Laboratory data

According to lab measurements, Ge has a microindentation hardness of 1000 kgf/mm².

According to lab measurements, Co37.5Fe37.5B15Si10 (amorphous, as-quenched metallic glass) has a microindentation hardness of 820 kgf/mm².

In the laboratory, RbBr (Fm-3m, (100) face, rock-salt, bulk value) shows a microindentation hardness of 8 kgf/mm².

According to lab measurements, CuAu (ordered, 20 g load, 30 s dwell, 573 K) has a microindentation hardness of 171.7 kgf/mm².

In the laboratory, Mg2Si (cubic) shows a microindentation hardness of 450 kgf/mm².

According to lab measurements, CrSi2 (P6222, C40, 50 g load) has a microindentation hardness of 1131 kgf/mm².

In the laboratory, NbZn3 (polycrystal, phase grains in two-phase Nb-Zn alloy, 20-50 g load, 298 K) shows a microindentation hardness of 302 kgf/mm².

According to lab measurements, Fe2O3 (maghemite, natural mineral, mean value) has a microindentation hardness of 946 kgf/mm².

According to lab measurements, AlAs (F-43m, sphalerite, 50 g load) has a microindentation hardness of 500 kgf/mm².

According to lab measurements, WSi2 (tetragonal) has a microindentation hardness of 1090 kgf/mm².

According to lab measurements, WC (simple hexagonal, 50-200 g load, 298 K) has a microindentation hardness of 2100 kgf/mm².

In the laboratory, ZrC (fcc) shows a microindentation hardness of 2560 kgf/mm².

In the laboratory, TiB2 (load 30 g) shows a microindentation hardness of 3370 kgf/mm².

In the laboratory, Cu (metal side of diffusion-annealed Al-Cu joint) shows a microindentation hardness of 42 kgf/mm².

According to lab measurements, TbB4 has a microindentation hardness of 1900 kgf/mm².

According to lab measurements, Mo3Ge has a microindentation hardness of 1145 kgf/mm².

In the laboratory, NaCl (bulk value, large indentation depth) shows a microindentation hardness of 20 kgf/mm².

In the laboratory, Si ((111) face, 298 K) shows a microindentation hardness of 1050 kgf/mm².

In the laboratory, Nb2C (film, brittle carbide layer grown on Nb at 1500 C) shows a microindentation hardness of 2636 kgf/mm².

In the laboratory, Y2O3 (film, deposited at 304 °C, grain size 8 um, 298 K) shows a microindentation hardness of 331 kgf/mm².

In the laboratory, ScC (cubic) shows a microindentation hardness of 2720 kgf/mm².

According to lab measurements, Bi12GeO20 (I23) has a microindentation hardness of 244 kgf/mm².

According to lab measurements, ZrO2 has a microindentation hardness of 1200 kgf/mm².

In the laboratory, ZrC (cubic (A1)) shows a microindentation hardness of 2560 kgf/mm².

In the laboratory, SiC shows a microindentation hardness of 3340 kgf/mm².

According to lab measurements, In0.823Ga0.177As (load 50 g, extrapolated to crack-free impressions) has a microindentation hardness of 430 kgf/mm².

In the laboratory, VSi2 shows a microindentation hardness of 960 kgf/mm².

According to lab measurements, Y2C3 (cubic) has a microindentation hardness of 900 kgf/mm².

In the laboratory, HfC shows a microindentation hardness of 2700 kgf/mm².

In the laboratory, C (Fd-3m, polycrystal, diamond, CVD diamond) shows a microindentation hardness of 8300 kgf/mm².

In the laboratory, Pd0.454Co0.546 (film, electrodeposited from pyrophosphate bath) shows a microindentation hardness of 430 kgf/mm².

In the laboratory, Ni (film, deposited at 554 °C, grain size 26 um, 298 K) shows a microindentation hardness of 96.6 kgf/mm².